Measured properties

(Cr0.75V0.25)2AlC was studied experimentally, and its thermal conductivity equals 15 W/(m K).
Si (lattice part, doped to Seebeck 200 uV/K, 298 K) was studied experimentally, and its thermal conductivity equals 113 W/(m K).
As measured, CaCO3 (calcite, in the basal plane, 273 K) is found to have a thermal conductivity of 4.6 W/(m K).
Al (273 to 373 K) was studied experimentally, and its thermal conductivity equals 222 W/(m K).
As measured, Mo5Si3 (14.2% bound Si, 293 K) is found to have a thermal conductivity of 22 W/(m K).
As measured, Gd3Sc2Ga3O12 (undoped) is found to have a thermal conductivity of 5.8 W/(m K).
U (polycrystal, 200 K) was studied experimentally, and its thermal conductivity equals 25 W/(m K).
As measured, UO2 (ceramic, dense, fine-grained, typical value, 373 K) is found to have a thermal conductivity of 8 W/(m K).
MgAl2O4 (Fd-3m, spinel, 773 K) was studied experimentally, and its thermal conductivity equals 8.5 W/(m K).
Si3N4 (ceramic, β, textured tape-cast, z direction of sheet, 0.5 mol% Y2O3 + 0.5 mol% Nd2O3 additives, along z) was studied experimentally, and its thermal conductivity equals 72 W/(m K).
Si (face-centered cubic, 298 K) was studied experimentally, and its thermal conductivity equals 126 W/(m K).
Al6Si2O13 (ceramic, mullite, substrate ceramic) was studied experimentally, and its thermal conductivity equals 4 W/(m K).